## Pd (initial density of shock-test samples)
Measured results
density: 11.95 g/cm³

## K2Th(MoO4)3 (C2/c, monoclinically distorted scheelite, experimental)
Measured results
density: 4.75 g/cm³

## Os2Ge3 (Pbcn, orthorhombic Ru2Ge3 type, X-ray density)
Measured results
density: 12.82 g/cm³

## MnCO3 (rhodochrosite, approximate specific gravity, natural mineral)
Measured results
density: 3.7 g/cm³

## CaZn2(PO4)2(H2O)2 (P2/c, scholzite, X-ray density)
Measured results
density: 3.11 g/cm³

## NbC0.99 (NaCl type)
Measured results
density: 7.788 g/cm³

## As4S3 (Pnma, dimorphite I)
Measured results
density: 3.51 g/cm³

## AsS (realgar, printed as specific gravity of mineral)
Measured results
density: 3.6 g/cm³

## N2H4(HCl)2 (solid)
Measured results
density: 1.4 g/cm³

## PdSi
Measured results
density: 7.69 g/cm³

## CaSiO3 (wollastonite, mineral specific gravity)
Measured results
density: 2.85 g/cm³

## Cu (wire)
Measured results
density: 8.93 g/cm³